Measured properties

compound & method & Néel temperature [K] \\
\hline
Mn2As & experiment & 580 \\
CeCoGe2.2Si0.8 (polycrystal, BaNiSn3 type) & experiment & 4 \\
YBa2Cu3O6.2 (second, lower transition where Cu(1) chain sites also order) & experiment & 40 \\
ErFe2Si2 & experiment & 2.9 \\
CaMn3V4O12 (cubic AA'3B4O12 perovskite, approximate, Mn2+ ordering) & experiment & 54 \\
DyAlGa (P6/mmm, AlB2 type) & experiment & 51.5 \\
MnS (Fm-3m, α, approximate) & experiment & 160 \\
Tm (P63/mmc, hcp) & experiment & 53 \\
FeBr2 (approximate) & experiment & 14 \\
YbPdCu4 & experiment & 0.8 \\
NaMn7O12 (ordering of square-planar A'-site Mn; B-site Mn orders separately at higher temperature) & experiment & 90 \\
GdAg3 & experiment & 33 \\